Measured properties

When Al (fcc, 99.996% pure) is measured, the density is 2.7 g/cm³. Researchers measured K2SO4 (arcanite) and found that its density is 2.7 g/cm³. Researchers measured (Mn0.04Fe0.77Mg0.12Ca0.08)3Al2Si3O12 (Ia-3d, garnet) and found that its density is 4.1 g/cm³. When Cs (Im-3m, bcc, 5 K) is measured, the density is 2 g/cm³. Researchers measured CuFeS2 (I-42d, chalcopyrite, at STP) and found that its density is 4.1 g/cm³. Researchers measured UO2(NO3)2(H2O)6 (Cmc21) and found that its density is 2.8 g/cm³. When Ca6Si6O17(OH)2 (P2/c, xonotlite, Ma2bc polytype, calculated from X-ray cell) is measured, the density is 2.7 g/cm³. Researchers measured SiN (silicocyanogen, (Si2N2)x) and found that its density is 3.2 g/cm³. When KNCS (orthorhombic, 287 K) is measured, the density is 1.9 g/cm³. When NaSi2 (tetragonal) is measured, the density is 1.3 g/cm³. Researchers measured Hg5Mn3I16(H2O)20 and found that its density is 3.8 g/cm³. Researchers measured RbBH4 (fcc) and found that its density is 1.9 g/cm³. When Ce2(MoO4)3 (tetragonal, 298 K) is measured, the density is 4.8 g/cm³. When OsSb2 (Pnnm, loellingite) is measured, the density is 11 g/cm³. Researchers measured Mg3Al8BeO16 (taaffeite, specific gravity of natural mineral) and found that its density is 3.6 g/cm³. Researchers measured LaFe0.97Zn0.03O3 (Pnma, powder, orthorhombic perovskite, Pbnm) and found that its density is 6.7 g/cm³. Researchers measured SiC (moissanite, hexagonal, 298 K) and found that its density is 3.2 g/cm³. When Be (polycrystal, grade O-30H) is measured, the density is 1.9 g/cm³. When Hg3S2ClI (monoclinic, calculated from X-ray cell) is measured, the density is 7.1 g/cm³. Researchers measured RbAl0.68Fe0.32BP2O8(OH) (monoclinic, calculated from X-ray cell, 100 K) and found that its density is 3.1 g/cm³. Researchers measured Fe3(PO4)2(H2O)8 (C2/m, vivianite, calculated from X-ray cell) and found that its density is 2.7 g/cm³. Researchers measured Er (P63/mmc, hcp) and found that its density is 9.1 g/cm³. Researchers measured Se (printed as specific gravity) and found that its density is 4.8 g/cm³. Researchers measured CaCO3 (R-3c, calcite, specific gravity relative to water) and found that its density is 2.7 g/cm³.